Reported measurements

- RbFeF4 (α, orthorhombic, 298 K): unit cell (experimental) a = 7.65 Å
- Rb2LiAlF6 (R-3m, 12L elpasolite, Cs2NaCrF6 type): unit cell (experimental) a = 5.802 Å, c = 28.02 Å
- Ca2Fe2O5: unit cell (experimental) a = 5.425 Å, b = 14.769 Å, c = 5.598 Å
- Na3P7 (Fm-3m, plastic, cF40, 873 K): unit cell (experimental) a = 10.105 Å
- La1.93Sr0.07CuO4 (oxygen-deficient): unit cell (experimental) a = 5.377 Å, b = 5.356 Å, c = 13.197 Å
- Ce0.6Y0.4Co5 (degassed, hydrogen removed): unit cell (experimental) a = 4.924 Å, c = 3.986 Å
- Rb4BiSbBr12 (tetragonal, distorted K2PtCl6 type, 294 K): unit cell (experimental) a = 7.588 Å, c = 10.883 Å
- NbSe2 (3R): unit cell (experimental) c = 18.88 Å
- Na3As (P63/mmc, Na3As type): unit cell (experimental) a = 5.098 Å, c = 9 Å
- Ge0.9896Sn0.0104: unit cell (experimental) a = 5.666 Å
- RuZr (film, bcc, formed by Xe ion mixing at 410 K, chemical order unknown): unit cell (experimental) a = 3.23 Å
- ZrSi (orthorhombic, FeB type): unit cell (experimental) b = 3.778 Å, c = 5.291 Å
- RbH2PO4 (I-42d, tetragonal (paraelectric, phase III), 298 K): unit cell (experimental) a = 7.622 Å, c = 7.315 Å
- Ti2Ag (I4/mmm, MoSi2 type (C11b)): unit cell (experimental) c = 11.85 Å
- FeAl(PO4)(OH)2(H2O) (childrenite): unit cell (experimental) a = 10.395 Å, b = 13.394 Å, c = 6.918 Å
- MgAl2O4 (Fd-3m, spinel, 1503 K): unit cell (experimental) a = 8.174 Å